Laboratory data

Researchers measured Fe0.942Si0.058 (polycrystal, textured sheet) and found that its resistivity is 47 μΩ cm.
Researchers measured Au0.99Ga0.01 (polycrystal, annealed and quenched solid solution, 295 K) and found that its resistivity is 4.5 μΩ cm.
Researchers measured W (bcc, 293 K) and found that its resistivity is 5.6 μΩ cm.
When Zn (P63/mmc, hcp, ideal resistivity, residual part subtracted, 273 K) is measured, the resistivity is 5.5 μΩ cm.
When NiSi (293 K) is measured, the resistivity is 20 μΩ cm.
When Cu (thermocouple wire, >99.5% Cu, 293 K) is measured, the resistivity is 1.7 μΩ cm.
When Cu0.664Zn0.336 (273 K) is measured, the resistivity is 6.3 μΩ cm.
Researchers measured Fe80B20 (amorphous, 298 K) and found that its resistivity is 120 μΩ cm.
Researchers measured PuC (cubic) and found that its resistivity is 230 μΩ cm.
When C (graphite, natural crystal, sample EP-7, in the basal plane, 77.4 K) is measured, the resistivity is 20 μΩ cm.
When Mg (in the basal plane, 300 K) is measured, the resistivity is 4.7 μΩ cm.
When Na (conductivity, high purity, approximate, 300 K) is measured, the resistivity is 4.7 μΩ cm.